As measured, RbIn(SO4)2 is found to have a static permittivity of 6.8.
As measured, Bi0.4725Na0.4725Ba0.055TiO3 (film, at 10 or 100 kHz) is found to have a static permittivity of 400.
As measured, KH2PO4 (constant stress (unclamped), in the basal plane) is found to have a static permittivity of 42.
SiC was studied experimentally, and its static permittivity equals 9.8.
As measured, Ca0.104Sr0.026Li0.435Nd0.435TiO3 (ceramic, perovskite, at microwave frequency) is found to have a static permittivity of 112.
As measured, Na2CO3 (powder, at 63 MHz, powder value converted to compact solid, 291 K) is found to have a static permittivity of 8.4.
C (Fd-3m, diamond, at 1 GHz) was studied experimentally, and its static permittivity equals 5.7.
As measured, SbNbO4 (orthorhombic, along c) is found to have a static permittivity of 240.
As measured, Ca0.6(La0.9Y0.1)0.2667TiO3 (ceramic, microwave frequency, sintered at 1350 C) is found to have a static permittivity of 111.
S (at 0.1 to 1 MHz, along b, 296 K) was studied experimentally, and its static permittivity equals 4.
BaSm0.5Nb0.5O3 (ceramic, at microwave frequency) was studied experimentally, and its static permittivity equals 43.
BaTiO3 (tetragonal 4mm, constant stress (free), along c) was studied experimentally, and its static permittivity equals 168.
As measured, BaTiO3 (ceramic, at 1 kHz, commercial ceramic, 299 K) is found to have a static permittivity of 1200.
As measured, KBr (Fm-3m, NaCl structure, at 1 kHz, 300 K) is found to have a static permittivity of 4.9.
As measured, LiNbO3 (along c) is found to have a static permittivity of 32.
Al2O3 (sapphire, at 10 GHz, in the basal plane) was studied experimentally, and its static permittivity equals 9.4.
As measured, Mg2Ge is found to have a static permittivity of 22.
As measured, Cd0.15Hg0.85Te is found to have a static permittivity of 18.
As measured, Si3N4 (ceramic, typical value) is found to have a static permittivity of 8.
Al6Si2O13 (mullite) was studied experimentally, and its static permittivity equals 6.3.
As measured, HfSSe (P-3m1, CdI2 type, in the basal plane, 298 K) is found to have a static permittivity of 37.
CaBi4Ti4O15 (ceramic, 0.5 mol% Cu-doped) was studied experimentally, and its static permittivity equals 145.
As measured, Ge (at 1 MHz, 77 K) is found to have a static permittivity of 16.
Pb0.6Ba0.4Nb2O6 (ceramic, tungsten bronze, poled, eps33 at constant stress) was studied experimentally, and its static permittivity equals 1500.
NaF was studied experimentally, and its static permittivity equals 5.1.
CaMg(CO3)2 (dolomite, mineral, radio to microwave frequency) was studied experimentally, and its static permittivity equals 7.7.
As measured, Ca5(PO4)3(OH) (film, hydroxyapatite, at 1 kHz, pulsed laser deposited, annealed at 823 K, 300 K) is found to have a static permittivity of 5.7.
As measured, Ba3ZnNb1.25Sb0.75O9 (ceramic, at 5 GHz) is found to have a static permittivity of 31.
As measured, BaTiO3 (perovskite, approximate, 298 K) is found to have a static permittivity of 2000.
As measured, Al2O3 (ceramic, α (corundum), at 1 MHz, 298 K) is found to have a static permittivity of 9.8.
BiFeO3 (made by combustion synthesis) was studied experimentally, and its static permittivity equals 46.
Ni0.5Zn0.5Fe2O4 (ceramic, at microwave frequency) was studied experimentally, and its static permittivity equals 11.